Measured properties

HgGaInS4 (hexagonal) by measurement -> band gap 2.3 eV
Bi2ZnOB2O6 by measurement -> band gap 3.03 eV